| formula | electron mobility [cm²/(V s)], experimental |
|---|---|
| InP (F-43m, film, 2.5e+14 carriers per cm³, zincblende, n-type VPE layer, Hall, 300 K) | 5370 |
| CdO (film, 3.9e+19 carriers per cm³, n-type, SGDC-grown, Hall, 298 K) | 8 |
| GaAs (semi-insulating, compensated, approximate, Hall) | 2000 |
| ZnO (9.3e+16 carriers per cm³, hexagonal, hydrothermal, n-type, in the basal plane, Hall) | 150 |
| Fe2O3 (approximate, 298 K) | 0.1 |
| GaAs (5e+14 carriers per cm³, typical high-purity Bridgman-grown; listed density is impurity atoms) | 8000 |
| In0.4Ga0.6As (film, 1e+15 carriers per cm³, MBE epilayer on GaAs with strain-reducing superlattice buffer) | 4700 |
| ZnO (film, 2.6e+20 carriers per cm³, Al-doped (1.2 wt%), DC sputtered) | 57 |
| GaN (wurtzite) | 1250 |
| SrSnO3 (n-type) | 55 |
| GaN (film, 2e+19 carriers per cm³, n-type, Si-doped, degenerate, Hall, 300 K) | 135 |
| AgBr (77 K) | 210 |
| InSb (F-43m, 1e+17 carriers per cm³, zincblende, approximate, doping about 1e17 cm-3, 300 K) | 80000 |
| CdO (Fm-3m, film, 2e+21 carriers per cm³, rock salt, n-type, polycrystalline, sprayed on seed layer, Hall, 298 K) | 34 |
| Si (Fd-3m, diamond, 300 K) | 1350 |
| GaAs (very lightly doped limit, 300 K) | 8800 |
| GaSb (film, S-doped n-type, low doped, highest achieved, approximate, 298 K) | 2000 |
| Ge (amorphous, film, 1e+18 carriers per cm³, n-type Hall sign, Hall, 298 K) | 0.01 |
| Ge (diamond, drift, 300 K) | 3900 |
| GaN (film, MOCVD epilayer on GaN buffer, 298 K) | 900 |
| Fe2WO6 (n-type, drift, 400 K) | 4.7 |
| AlSb (F-43m, zinc blende, intrinsic or lightly doped, 300 K) | 200 |
| Si (bulk, undoped, 298 K) | 1600 |
| GaAs (1.2e+07 carriers per cm³, semi-insulating, unannealed, tail of ingot, Hall, 300 K) | 5430 |